[lab-measured] V (bcc): elastic constant C44 = 43 GPa